Laboratory data

Experiments find that Cd (hexagonal, along c, 273 K) has a resistivity of 7.7 μΩ cm. Experiment gives Hf (P63/mmc, hcp) a resistivity of 31 μΩ cm. Experiment gives Cd a resistivity of 7.6 μΩ cm. Experiments find that Ni0.745Cr0.215Si0.040 (annealed 400 C 1 h, nominal composition converted from wt%) has a resistivity of 114 μΩ cm. Experiments find that CrB (rhombic) has a resistivity of 69 μΩ cm. Experiments find that Pt (given as electrical conductivity, 298 K) has a resistivity of 11 μΩ cm. Experiment gives Tm (polycrystal, 78.2 K) a resistivity of 31 μΩ cm. Experiment gives Au0.982Pd0.018 (293 K) a resistivity of 2.9 μΩ cm. Experiments find that Al (293 K) has a resistivity of 2.6 μΩ cm. Experiment gives Pb (conductivity, 298 K) a resistivity of 22 μΩ cm. Experiment gives Au0.99Co0.01 (1 at.% impurity dissolved in Au) a resistivity of 7.9 μΩ cm. Experiments find that CrN has a resistivity of 640 μΩ cm.